Experimental results

Experiment gives Co2RhS4 (spinel) a unit cell of a = 9.67 Å.

Experiments find that CsTiOAsO4 has a unit cell of b = 6.86 Å.

Experiment gives Y (Im-3m, β, bcc, 1573 K) a unit cell of a = 4.11 Å.

Experiment gives Cu0.8Zn0.2Fe2O4 (Fd-3m, powder, cubic spinel, 298 K) a unit cell of a = 8.39 Å.

Experiments find that Co3Sn2S2 (rhombohedral, hexagonal setting) has a unit cell of a = 5.37 Å.

Experiment gives Na5Al3F14 (P4/mnc, chiolite, 298 K) a unit cell of a = 7.01 Å, c = 10.4 Å.

Experiment gives NaY9Si6O26 (apatite) a unit cell of a = 9.33 Å, c = 6.75 Å.

Experiments find that Gd4Si2O7Se3 (tetragonal) has a unit cell of a = 11.94 Å, c = 14.11 Å.

Experiment gives PbNbS2 (hexagonal intercalate) a unit cell of a = 3.34 Å, c = 17.73 Å.

Experiments find that Ni5P4 (P63mc, Ni5P4 type, annealed at 700 C, with Ni2P) has a unit cell of a = 6.79 Å, c = 10.99 Å.

Experiment gives Eu0.1Y0.9Al3(BO3)4 (R32, huntite type) a unit cell of a = 9.28 Å, c = 7.23 Å.

Experiment gives Al2O3 (hexagonal) a unit cell of a = 4.76 Å, c = 12.99 Å.

Experiments find that V3Ge (Pm-3n, Cr3Si type) has a unit cell of a = 4.78 Å.

Experiment gives Hg(CN)2 (I-42d) a unit cell of a = 9.69 Å, c = 8.9 Å.

Experiment gives KB5O8 (β) a unit cell of a = 7.42 Å.

Experiment gives SbOPO4 a unit cell of a = 6.79 Å, b = 8.03 Å, c = 7.05 Å.

Experiments find that Pd9Te4 (telluropalladinite) has a unit cell of a = 7.46 Å, b = 13.94 Å, c = 8.84 Å.

Experiment gives CoMn2O4 (tetragonal spinel, pseudocubic spinel cell, 1073 K) a unit cell of a = 8.1 Å, c = 9.25 Å.

Experiments find that V48Fe12Ti25Cr15 (Im-3m, bcc, nominal composition, 1.7 wt% Laves phase present) has a unit cell of a = 3.02 Å.

Experiments find that LaOBr (P4/nmm, PbFCl type) has a unit cell of a = 4.15 Å, c = 7.38 Å.

Experiments find that LuCo0.34Ge2 (CeNiSi2 type) has a unit cell of a = 4.02 Å, b = 15.54 Å.

Experiment gives FeCr2O4 (Fd-3m, spinel) a unit cell of a = 8.39 Å.

Experiments find that LaF3 (hexagonal) has a unit cell of a = 7.19 Å, c = 7.35 Å.

Experiments find that Cr5Ge3 (Cr5Si3 type) has a unit cell of a = 9.41 Å, c = 4.78 Å.

Experiment gives CaAl2Si4O12(H2O)2 (wairakite) a unit cell of a = 13.69 Å, b = 13.64 Å, c = 13.56 Å.

Experiment gives LiNbO3 (trigonal, 298 K) a unit cell of a = 5.15 Å, c = 13.86 Å.

Experiments find that EuB6 (polycrystal) has a unit cell of a = 4.18 Å.

Experiment gives K0.2(NH4)0.8H2PO4 (288 to 298 K) a unit cell of a = 7.48 Å, c = 7.39 Å.

Experiment gives Mg (P63/mmc, hcp) a unit cell of a = 3.22 Å, c = 5.23 Å.

Experiments find that Ni0.95Fe2.03O4 (Fd-3m, ceramic, spinel) has a unit cell of a = 8.34 Å.

Experiment gives HgS (γ, hexagonal) a unit cell of a = 6.86 Å, c = 14.08 Å.

Experiments find that BaSO4 (barite) has a unit cell of a = 8.87 Å, b = 5.45 Å, c = 7.14 Å.